| formula | electron mass [m_e], lab-measured |
|---|---|
| InAs (band-edge, 290 K) | 0.022 |
| InSb (polaron mass) | 0.014 |
| Si (longitudinal) | 0.92 |
| CdSe (apparent polaron cyclotron mass, H perpendicular to c, photon energy 73.4 meV, above LO phonon, 150 to 300 K) | 0.11 |
| SiC (F-43m, 3C, longitudinal) | 0.67 |
| InP (cubic) | 0.08 |
| ZnO (P63mc, wurtzite, 6 K) | 0.28 |
| GaP (F-43m, zincblende, at bottom of camel's back, longitudinal, 1 to 20 K) | 7.2 |
| ZnS (P63mc, wurtzite, in the basal plane) | 0.28 |
| InSb (rounded value) | 0.01 |
| GaAs (F-43m, zinc blende, 300 K) | 0.067 |
| AlAs (X-point minimum, longitudinal) | 1.1 |